Laboratory data

MgO (for Ni, 1273 to 2073 K) | lab-measured | activation energy of diffusion 202.2 kJ/mol
Fe0.929Mn0.071 (for Fe, 1263 to 1513 K) | lab-measured | activation energy of diffusion 262.1 kJ/mol
Ni (for Ni, 953 to 1103 K) | lab-measured | activation energy of diffusion 291.8 kJ/mol
Cu (for Ni) | lab-measured | activation energy of diffusion 232 kJ/mol
Al2O3 (for Pr, 1623 to 1813 K) | lab-measured | activation energy of diffusion 657 kJ/mol
Fe (α, for N) | lab-measured | activation energy of diffusion 76.7 kJ/mol
Ag0.9909Sn0.0091 (polycrystal, for Ag, 973 to 1123 K) | lab-measured | activation energy of diffusion 169.6 kJ/mol
Ti (polycrystal, β, first term (Q1) of two-exponential fit, for Nb, 1273 to 1923 K) | lab-measured | activation energy of diffusion 305.6 kJ/mol
Au (for Sn, 972 to 1272 K) | lab-measured | activation energy of diffusion 143 kJ/mol
ZrO2 (for O, 773 to 1173 K) | lab-measured | activation energy of diffusion 234 kJ/mol
Fe3C (cementite, approximate fit to combined published data, for C) | lab-measured | activation energy of diffusion 172.8 kJ/mol
TiO2 (for Ti) | lab-measured | activation energy of diffusion 256.9 kJ/mol